Measured properties

When MnF2 (P42/mnm, rutile, Hill average of single-crystal constants, 300 K) is measured, the Poisson's ratio is 0.341.

Researchers measured Ag0.43Pb18Sb1.2Te20 (polycrystal, hot pressed) and found that its Poisson's ratio is 0.28.

When Zn (polycrystal, polycrystalline average) is measured, the Poisson's ratio is 0.24.

Researchers measured Si (Fd-3m, diamond cubic, isotropic average) and found that its Poisson's ratio is 0.218.

When Ni3Sn4 (298 K) is measured, the Poisson's ratio is 0.33.

Researchers measured UO2 (Fm-3m, fluorite, sample density 10.37 g/cm3, 298 K) and found that its Poisson's ratio is 0.302.

Researchers measured Ti (approximate value) and found that its Poisson's ratio is 0.34.

When Ag is measured, the Poisson's ratio is 0.363.

When Si3N4 (amorphous, film, LPCVD) is measured, the Poisson's ratio is 0.27.

Researchers measured B4C (B4C type) and found that its Poisson's ratio is 0.207.

When Si ((111) face) is measured, the Poisson's ratio is 0.26.

When Pd is measured, the Poisson's ratio is 0.38.

Researchers measured Ir and found that its Poisson's ratio is 0.244.

Researchers measured C (Fd-3m, film, diamond, CVD, (111) texture) and found that its Poisson's ratio is 0.07.

Researchers measured Be (hexagonal) and found that its Poisson's ratio is 0.032.

When Ni2SiO4 (Pnma, olivine, Hill average of single-crystal constants, 298 K) is measured, the Poisson's ratio is 0.29.

When TiB2 (ceramic, hot-pressed) is measured, the Poisson's ratio is 0.11.

When HfB2 (ceramic, fully dense single-phase, approximate) is measured, the Poisson's ratio is 0.11.

Researchers measured BaAl2Si2O8 (celsian, 298 K) and found that its Poisson's ratio is 0.32.

When Al2O3 (sapphire, 298 K) is measured, the Poisson's ratio is 0.25.

When Si (Fd-3m, (100) face, diamond, (100) orientation, 300 K) is measured, the Poisson's ratio is 0.28.

Researchers measured Fe (polycrystal, annealed, 298 K) and found that its Poisson's ratio is 0.29.

Researchers measured RbF (Fm-3m, rock salt, Hill average of single-crystal constants, 295 K) and found that its Poisson's ratio is 0.299.

Researchers measured Ba8Ag5Si41 (clathrate, 298 K) and found that its Poisson's ratio is 0.23.

Researchers measured Bi and found that its Poisson's ratio is 0.33.

When Dy is measured, the Poisson's ratio is 0.243.

When Pb (Fm-3m, fcc) is measured, the Poisson's ratio is 0.434.

Researchers measured MgO (Fm-3m, polycrystal, periclase, 298 K) and found that its Poisson's ratio is 0.186.

Researchers measured Si (Fd-3m, diamond) and found that its Poisson's ratio is 0.22.

When Mg (polycrystal, >99% pure, annealed, 298 K) is measured, the Poisson's ratio is 0.29.

When W (Im-3m, bcc) is measured, the Poisson's ratio is 0.28.

When Al2O3 (ceramic, representative engineering ceramic) is measured, the Poisson's ratio is 0.22.